Experimental results

Task: give the experimental result for SiO2 (amorphous, film, approximate, CVD without CH3).
Answer: Young's modulus 70 GPa

Q: What Young's modulus has been measured for Pt (polycrystal, drawn wire)?
A: 168.21 GPa.

Task: give the experimental result for MgAl2O4 (ceramic, spinel).
Answer: Young's modulus 234 GPa

Q: What Young's modulus has been measured for Cu (478 K)?
A: 104 GPa.

Q: What Young's modulus has been measured for SrO (Hill average of single-crystal elastic constants, 80 K)?
A: 153.8 GPa.

Q: What Young's modulus has been measured for SiC (film, 3C, single-crystal film on Si)?
A: 433 GPa.

Q: What Young's modulus has been measured for WC?
A: 706 GPa.

Q: What Young's modulus has been measured for Ti66.9Nb23.5Ta2.1Zr4.8O2.7 (bcc β, composition converted from nominal wt.%)?
A: 80 GPa.

Task: give the experimental result for SiC (ceramic, α, ceramic of density 3.10 g/cm3).
Answer: Young's modulus 410 GPa

Task: give the experimental result for UO2 (ceramic, typical value).
Answer: Young's modulus 193 GPa

Task: give the experimental result for Al2O3 (listed as reinforcing material).
Answer: Young's modulus 400 GPa

Q: What Young's modulus has been measured for Cu (polycrystal, 298 K)?
A: 125.72 GPa.

Q: What Young's modulus has been measured for Cu (derived from tabulated single-crystal compliances, along [110])?
A: 130 GPa.

Task: give the experimental result for Re (P63/mmc, hcp, in tension, 293 K).
Answer: Young's modulus 460 GPa

Q: What Young's modulus has been measured for Mo (1111 K)?
A: 276 GPa.

Task: give the experimental result for SiC (6H).
Answer: Young's modulus 448 GPa

Q: What Young's modulus has been measured for Gd3Ga5O12 (garnet, Hill average of single-crystal stiffnesses, 298 K)?
A: 226.2 GPa.

Task: give the experimental result for Au (film, film on Si(100), substrate effect removed by King model fit, 298 K).
Answer: Young's modulus 80 GPa

Task: give the experimental result for ZrO2 (polycrystal, monoclinic, 1273 K).
Answer: Young's modulus 153 GPa

Task: give the experimental result for NbC (cubic, 2473 K).
Answer: Young's modulus 310 GPa

Q: What Young's modulus has been measured for Co (hcp)?
A: 210 GPa.

Q: What Young's modulus has been measured for Zn (along c)?
A: 34.89 GPa.

Q: What Young's modulus has been measured for Al (approximate, sample dependent)?
A: 70 GPa.

Q: What Young's modulus has been measured for Si3N4 (ceramic, hot isostatically pressed, 293 K)?
A: 350 GPa.